Task: give the experimental result for CuCl (microwave).
Answer: static permittivity 8

Q: What static permittivity has been measured for CaLi0.2333Nb0.4667Sn0.3O3 (ceramic, microwave frequency, oxygen-deficient (O3-delta))?
A: 23.

Task: give the experimental result for Al2O3 (film, laser CVD film, at 1 MHz).
Answer: static permittivity 9.7

Task: give the experimental result for Yb2O3 (film, cubic bixbyite, polycrystalline ALD film on Si, 298 K).
Answer: static permittivity 10

Task: give the experimental result for Sc2O3.
Answer: static permittivity 14

Q: What static permittivity has been measured for Te (wavelength 0.8-3.5 cm, along c)?
A: 54.

Q: What static permittivity has been measured for H2O (P63/mmc, ice I (hexagonal), at 3 kHz, 272 K)?
A: 79.

Q: What static permittivity has been measured for SiO2 (amorphous, fused silica, at 1 MHz, 298 K)?
A: 3.8.